Measured properties

As measured, W ((116) face, Richardson plot slope) is found to have a work function of 4.29 eV.
As measured, Pd (approximate, in vacuum) is found to have a work function of 5.2 eV.
As measured, Zn is found to have a work function of 3.95 eV.
Zn (P63/mmc, polycrystal, hcp) was studied experimentally, and its work function equals 4.24 eV.
As measured, Cr3Si (1400 K) is found to have a work function of 3.23 eV.
As measured, Al (gate electrode metal) is found to have a work function of 4.1 eV.
As measured, Hg (polycrystal, solid, 173 K) is found to have a work function of 4.43 eV.
AlSb ((110) face, 300 K) was studied experimentally, and its work function equals 4.86 eV.
LaB6 ((100) face, effective work function, zero-field, activated at 1923 K, 1873 K) was studied experimentally, and its work function equals 2.86 eV.
As measured, ZrSi2 (298 K) is found to have a work function of 3.8 eV.
As measured, Rh (Fm-3m, polycrystal, fcc) is found to have a work function of 4.75 eV.
Mo was studied experimentally, and its work function equals 4.44 eV.